formula & method & Vickers hardness [GPa] \\
\hline
Mo2C (α, orthorhombic) & experiment & 19.5 \\
BN (F-43m, polycrystal, cubic, nanotwinned bulk, asymptotic value at loads above 3 N) & experiment & 108 \\
MgAl2O4 (ceramic) & experiment & 18 \\
SiC (ceramic, β, hot-pressed) & experiment & 27.7 \\